formula & method & defect level below the conduction band [eV] \\
\hline
Si (donor, neutral pair (0/+), for Se pair) & experiment & 0.21 \\
Si (interstitial, acceptor, (0/-), negative U, for B) & experiment & 0.45 \\
Si (donor level (+/0), bond-centred muonium, for Mu) & experiment & 0.2 \\
Si (double acceptor, -/-- transition, for divacancy) & experiment & 0.23 \\
Ge (double acceptor, A2- state, for Co) & experiment & 0.3 \\
Si (donor (0/+), interstitial, for Mn) & experiment & 0.42 \\
Si (for vacancy-oxygen pair (A-center)) & experiment & 0.17 \\
Si (donor, ion-implanted layer, for N) & experiment & 0.045 \\
Si (acceptor, -/0, interstitial, for Mn) & experiment & 0.11 \\
Si (for Pt) & experiment & 0.24 \\
Si (donor, substitutional, ionisation energy, for P) & experiment & 0.044 \\
Si (acceptor, first of two levels, approximate, for PtH2 complex) & experiment & 0.1 \\
SiC (P63mc, 4H, acceptor, first of two levels listed, for V) & experiment & 0.81 \\
KCl (thermal ionization energy, for F center (Cl vacancy with one electron)) & experiment & 2 \\
Si (double donor, +/0, substitutional, 1s(A1), for Se) & experiment & 0.31 \\
SiC (4H, Z1/2 center, charge transition (2-/0), negative U, n-type, for C vacancy) & experiment & 0.63 \\
Si (labelled D (electron trap), implanted impurity, for Tl) & experiment & 0.28 \\
SnO2 (donor, first ionisation, approximate, for O vacancy) & experiment & 0.1 \\